Values from experiment

Experiment gives K (3p1/2, relative to vacuum level, for K) a core-level binding energy of 20 eV.

Experiments find that ZnSO4 (Zn 3s, C 1s reference 285 eV, for Zn) has a core-level binding energy of 141.1 eV.

Experiments find that ZnSe (film, Zn 2p3/2, for Zn) has a core-level binding energy of 1022 eV.

Experiments find that Fe3C (Fe 2p line, for Fe) has a core-level binding energy of 708.7 eV.

Experiment gives Na2TeO4 (4d, for Te) a core-level binding energy of 44 eV.

Experiment gives TiO2 (Ti 2p3/2, C 1s = 284.6 eV, surface oxide on TiN+BN heated at 1400 °C, for Ti) a core-level binding energy of 458.2 eV.

Experiments find that K2PtCl6 (3p, charging-corrected, relative to vacuum, for K) has a core-level binding energy of 22.1 eV.

Experiments find that CuInSe2 (3d, p-type, below sputtered-off oxide layer, for Se) has a core-level binding energy of 53.8 eV.

Experiment gives Mg2NiH4 (2p3/2, relative to Fermi level, severe oxygen contamination, for Ni) a core-level binding energy of 855 eV.

Experiments find that Cu3AsS4 (Pmn21, enargite, Cu 2p1/2, natural mineral surface, for Cu) has a core-level binding energy of 952.4 eV.

Experiments find that SN (2s1/2, polymeric (SN)x, for S) has a core-level binding energy of 228.5 eV.

Experiment gives TiC (film, Ti 2p3/2, nanocrystalline TiC in sputtered Ti-C coating, for Ti, 298 K) a core-level binding energy of 454.9 eV.

Experiment gives AlN (2p, for Al) a core-level binding energy of 74 eV.

Experiments find that K (2p3/2, for K) has a core-level binding energy of 294.6 eV.

Experiments find that Sm (M4, for Sm) has a core-level binding energy of 1107 eV.

Experiments find that Ho2O3 (5s, for Ho) has a core-level binding energy of 51 eV.